formula	thermal conductivity (measured) [W/(m K)]
Se (trigonal (point group 32), in the basal plane, 273 K)	1.4
Eu (polycrystal, bcc, 600 K)	10
Cu0.581Ni0.419 (373 K)	26
CaSiO3 (polycrystal, wollastonite, average over crystal orientations, 298 K)	4
GaP (3.6e+17 carriers per cm³, S-doped n-type, as-grown, undeformed, along [-110], 12.137 K)	1400
As2Se3 (polycrystal, approximate value, 300 K)	1.4
SiC (β (3C), 300 K)	490
Cr (film, through-thickness, PVD coating)	94
Mo (373 K)	118
NbCoSb (F-43m, polycrystal, half-Heusler, 298 K)	7
Ag (very pure, constant over range, 173 to 373 K)	418
Th (Fm-3m, fcc (α-Th), 293 K)	50
ThO2 (single crystal or low-porosity sintered, 1273 K)	3.3
Bi2Te3 (n-type, 300 K)	2
NH4H2PO4 (tetragonal, in the basal plane, 300 K)	1.3
NaCl (polycrystal, pressed at 8000 atm, 83 K)	25
KCl (polycrystal, pressed at 8000 atm, 83 K)	31
Ge (lattice part, approximate, 300 K)	63
Mo	128
MgO (polycrystal, spectroscopically pure, 422 K)	29
Bi (373 K)	7.5
SiO2 (amorphous, 76 K)	0.48
Zr1.04N (ceramic, 11% porosity, 1200 K)	20
NaF (high purity, maximum of conductivity curve, 16.5 K)	24000